[measured] NaAlSi3O8 (albite): melting point = 1370 K
[measured] NaIO3: melting point = 690 K
[measured] H (solid): melting point = 14.025 K
[measured] Yb (Fm-3m, fcc): melting point = 1097 K
[measured] Sc (bcc): melting point = 1814 K
[measured] MgCl2 (R-3m, CdCl2 type): melting point = 980 K
[measured] ZnTe: melting point = 1563 K
[measured] SrCeO3 (Pnma, orthorhombic perovskite): melting point = 2266 K
[measured] S (monoclinic, marked uncertain): melting point = 392 K
[measured] UO2: melting point = 3144 K
[measured] Sr(OH)2: melting point = 783 K
[measured] F2 (solid, at 1 atm): melting point = 53.53 K
[measured] LaGaO3: melting point = 2023 K
[measured] PbF2: melting point = 1128 K
[measured] Mn (Im-3m, δ, bcc): melting point = 1517 K
[measured] Pr2Mg3(NO3)12(H2O)24 (congruent, hydrate melting): melting point = 384.4 K